Measured properties

As measured, AgIO3 (298 K) is found to have a heat capacity of 102.9 J/(mol K).
NH4Cl (salammoniac, 298 K) was studied experimentally, and its heat capacity equals 84.1 J/(mol K).
Ge (Fd-3m, diamond, 298 K) was studied experimentally, and its heat capacity equals 23.36 J/(mol K).
CaMoO4 (298 K) was studied experimentally, and its heat capacity equals 117.04 J/(mol K).
As measured, Bi2Se3 (298 K) is found to have a heat capacity of 124.3 J/(mol K).
TiF3 (298 K) was studied experimentally, and its heat capacity equals 92 J/(mol K).
As measured, Nd (hexagonal) is found to have a heat capacity of 27.4 J/(mol K).
As measured, Y (298 K) is found to have a heat capacity of 27 J/(mol K).
LiAlO2 (300 K) was studied experimentally, and its heat capacity equals 66.24 J/(mol K).
As measured, LiBr (Fm-3m, rock salt, 295 K) is found to have a heat capacity of 49 J/(mol K).
As measured, Au (mean over range, 291 to 372 K) is found to have a heat capacity of 25 J/(mol K).
As2S3 (amorphous) was studied experimentally, and its heat capacity equals 122 J/(mol K).
Al2O3 (corundum, 293 K) was studied experimentally, and its heat capacity equals 78 J/(mol K).
As measured, AlI3 (polycrystal, derived from enthalpy data, 298.15 K) is found to have a heat capacity of 98.91 J/(mol K).
PbO (mean over range, 273 to 373 K) was studied experimentally, and its heat capacity equals 49.2 J/(mol K).
SiO2 (α-quartz) was studied experimentally, and its heat capacity equals 44.82 J/(mol K).
C (P63/mmc, graphite, 298 K) was studied experimentally, and its heat capacity equals 8.64 J/(mol K).
Ti (α, 298 K) was studied experimentally, and its heat capacity equals 25.22 J/(mol K).
As measured, CuSO4(H2O)5 (chalcanthite, 298 K) is found to have a heat capacity of 281.1 J/(mol K).
Al (273 to 373 K) was studied experimentally, and its heat capacity equals 25.6 J/(mol K).
Ho was studied experimentally, and its heat capacity equals 27.3 J/(mol K).
Fe7Si8O22(OH)2 (grunerite, 298 K) was studied experimentally, and its heat capacity equals 694.3 J/(mol K).
As measured, MgSiO3 (enstatite, 300 K) is found to have a heat capacity of 82.5 J/(mol K).
MgO was studied experimentally, and its heat capacity equals 37 J/(mol K).